Laboratory data

Measurements on Gd2Fe14B (4.2 K) yield a saturation moment per atom of 1.1 μB.

Measurements on CuCr2Se3Cl (Fd-3m, spinel) yield a saturation moment per atom of 0.63 μB.

Measurements on NpN (Fm-3m, NaCl type, extrapolated to 0 K) yield a saturation moment per atom of 0.7 μB.

By experiment, one obtains for Fe2F5(H2O)2 (powder, spontaneous moment, low temperature) a saturation moment per atom of 0.065 μB.

Measurements on Ni (fcc) yield a saturation moment per atom of 0.6 μB.

By experiment, one obtains for GdFe10Si2 (I4/mmm, ThMn12 type, 293 K) a saturation moment per atom of 0.89 μB.

By experiment, one obtains for Ni0.465Cu0.535 (average moment per Ni atom) a saturation moment per atom of 0.032 μB.

By experiment, one obtains for Gd (P63/mmc, hcp) a saturation moment per atom of 7.6 μB.